Reported measurements

In the laboratory, Al2O3 (ceramic, 99.5% purity, 298 K) shows a Poisson's ratio of 0.22.